composition & method & linear thermal expansion coefficient [10⁻⁶/K] \\
\hline
Ti (P63/mmc, α, high purity) & experiment & 8.4 \\
MnO (293 K) & experiment & 13 \\
SiO2 (amorphous, fused silica, 300 K) & experiment & 0.52 \\
Bi (polycrystal, cast, 283 K) & experiment & 13 \\
GaSb (300 K) & experiment & 6.1 \\
BeO (ceramic, mean) & experiment & 8.8 \\
In (polycrystal, tetragonal, 295 K) & experiment & 30 \\
Re (P63/mmc, hcp, 298 to 773 K) & experiment & 6.7 \\
Bi (in the basal plane, 4 K) & experiment & 0.08 \\
V (at STP) & experiment & 8 \\
MgGa2O4 (Fd-3m, spinel, 1273 K) & experiment & 14 \\
InN (P63mc, wurtzite, along a) & experiment & 4 \\
CuFe2O4 (spinel, mean value) & experiment & 11 \\
Rh (mean, mostly over 0-100 C) & experiment & 9 \\
Au (500 K) & experiment & 15 \\
Co (20 K) & experiment & 0.12 \\